Pb9Sb8S21 (semseyite) was studied experimentally, and its density equals 6 g/cm³. Li (Im-3m, bcc) was studied experimentally, and its density equals 0.53 g/cm³. CaCO3 (R-3c, calcite, given as specific gravity) was studied experimentally, and its density equals 2.7 g/cm³. CaB2O4 (III, high-pressure form made at 15-25 kbar) was studied experimentally, and its density equals 3.1 g/cm³.